Laboratory data

## Nb (bcc)
Measured results
elastic constant C11: 247 GPa